Values from experiment

compound & method & defect level below the conduction band [eV] \\
\hline
SiC (P63mc, 6H, hexagonal site, tentative identification, thermal activation energy, for silicon vacancy-nitrogen complex) & experiment & 0.64 \\
SiC (6H, deep donor, neutral basal Ti-N pair, for Ti-N pair) & experiment & 0.6 \\
Si (acceptor, for Ru) & experiment & 0.14 \\
ZnO (donor, for O vacancy, 298 K) & experiment & 0.9 \\
Si (electron-irradiated, for vacancy-phosphorus pair) & experiment & 0.43 \\
InP (acceptor, substitutional, for Cr) & experiment & 0.39 \\
Si (donor, for S) & experiment & 0.11 \\
Si (acceptor, atomic configuration uncertain, for Co) & experiment & 0.53 \\
Si (donor (+/0), bond-centred muonium, for Mu) & experiment & 0.2 \\
SiC (P63mc, 4H, (-/2-) acceptor level, hexagonal site, approximate, optical threshold, irradiated n-type, for C vacancy) & experiment & 1.1 \\
Si (donor, bond-center site, thermal activation energy, for H) & experiment & 0.16 \\
Si (off-center N, ion implanted and pulsed laser annealed, for N) & experiment & 0.33 \\
GaP (deep donor, for O) & experiment & 0.897 \\
Si (double donor, +/2+ transition, substitutional, for S) & experiment & 0.59 \\
Si (acceptor, doubly negatively charged state, for vacancy) & experiment & 0.11 \\
GaP (isoelectronic electron trap, nearest-neighbour pair, for Zn-O complex) & experiment & 0.3 \\